Measured properties

TaC (ceramic) | lab-measured | thermal conductivity 20 W/(m K)